{"formula": "CuAlSe2 (I-42d, chalcopyrite, direct, 110 K)", "source": "measured", "band gap [eV]": 2.65}
{"formula": "SiC (P63mc, 4H, indirect, 4.2 K)", "source": "measured", "band gap [eV]": 3.31}
{"formula": "ZnO", "source": "measured", "band gap [eV]": 3.31}
{"formula": "KF (Fm-3m, NaCl type)", "source": "measured", "band gap [eV]": 10.9}
{"formula": "Na6Pb3(PS4)4 (β (cubic))", "source": "measured", "band gap [eV]": 2.57}
{"formula": "CdSe (bulk, optical)", "source": "measured", "band gap [eV]": 1.75}
{"formula": "InP (F-43m, zinc blende, conduction band minimum at Gamma, 300 K)", "source": "measured", "band gap [eV]": 1.35}
{"formula": "GaSb (direct, at zone centre, estimated for 0 K, 0 K)", "source": "measured", "band gap [eV]": 0.81}